Laboratory data

Al2TiO5 by measurement -> linear thermal expansion coefficient 1 10⁻⁶/K
ZrScW2PO12 (Pbcn, orthorhombic, axial average, one third of volume expansion, 303 to 873 K) by measurement -> linear thermal expansion coefficient -1.75 10⁻⁶/K
Au (1200 K) by measurement -> linear thermal expansion coefficient 21.1 10⁻⁶/K
ZnO (wurtzite, along a) by measurement -> linear thermal expansion coefficient 6.5 10⁻⁶/K